Laboratory data

Measurements on La1.85Sr0.15CuO4 (polycrystal, transition temperature, above the midpoint) yield a superconducting temperature of 38.5 K.